Experimental results

In the laboratory, Rh2FeSb shows a Curie temperature of 510 K.

According to lab measurements, GdCo2 has a Curie temperature of 413 K.

In the laboratory, Nd0.5Sr0.5MnO3 (Pnma, polycrystal, orthorhombic perovskite) shows a Curie temperature of 263 K.

In the laboratory, Gd0.14Cu0.86 (amorphous, film, approximate, M vs T at 10 kOe) shows a Curie temperature of 35 K.

According to lab measurements, Ni80.7Co0.6Cu18.7 (polycrystal) has a Curie temperature of 450 K.

According to lab measurements, MnP (distorted NiAs type, transforms to screw spiral phase below 46.2 K) has a Curie temperature of 292.6 K.

In the laboratory, Mn3O4 (I41/amd, hausmannite) shows a Curie temperature of 41 K.

According to lab measurements, ErCo9Si2 has a Curie temperature of 415 K.